{"formula": "NaF (for Na-F)", "source": "lab-measured", "bond length [Å]": 2.33}
{"formula": "Yb (Im-3m, bcc, high-temperature phase, above 798 C, for Yb-Yb)", "source": "lab-measured", "bond length [Å]": 3.85}
{"formula": "KBr (for K-Br)", "source": "lab-measured", "bond length [Å]": 3.3}
{"formula": "CrS (P63/mmc, NiAs type, for Cr-S)", "source": "lab-measured", "bond length [Å]": 2.44}
{"formula": "ZnS (not zinc blende structure, for Zn-S)", "source": "lab-measured", "bond length [Å]": 2.35}
{"formula": "Be2AsO4(OH) (average in one of two BeO4 groups, for Be-O)", "source": "lab-measured", "bond length [Å]": 1.62}
{"formula": "Cd(HSO4)2(H2SO4)2 (mean S-O (not S-OH) in H2SO4 groups, for S-O)", "source": "lab-measured", "bond length [Å]": 1.435}
{"formula": "VI2 (CdI2 type, for V-I)", "source": "lab-measured", "bond length [Å]": 2.85}
{"formula": "KCl (for K-Cl, 0 K)", "source": "lab-measured", "bond length [Å]": 3.123}
{"formula": "UO2(NO3)2(H2O)6 (water 1, H2, for O-H)", "source": "lab-measured", "bond length [Å]": 0.97}
{"formula": "CoF2 (P42/mnm, rutile, for Co-F)", "source": "lab-measured", "bond length [Å]": 2.042}
{"formula": "Tl2SnCl6 (for Sn-Cl)", "source": "lab-measured", "bond length [Å]": 2.39}